Tl4Sn5S12
Gap: 1.51 eV

Ag2SnSe3
Gap: 0.81 eV